Reported measurements

formula	monoclinic angle β (experimental) [°]
(H(H2O)2)2Tc8Br14	105.94
VCl2(H2O)4	110.81
K2Al2P8O24 (Ga2K2P8O24 type)	97.5
CoAs2 (arsenopyrite, 298 K)	116.45
RbAlSi3O8 (high sanidine, 298 K)	116.29
PbTi(S2O7)3	93.08
(K0.9Na0.06Rb0.05)2(Al1.3Li1.7)2(Al0.64Si3.4)2O20((OH)0.25F0.75)4 (lepidolite 1M)	99.28
Pb(VO)2(PO4)2 (α)	91.01
Sb2Te2I(AlI4) (monoclinic)	97.905
Cu2(UO2)2(VO4)2(OH)2(H2O)6 (sengierite, natural mineral)	103.67
PbBi4S7 (monoclinic, grown by evaporation method, composition approximate)	105.02
Na4B10O17(H2O)5 (monoclinic, 298 K)	91.05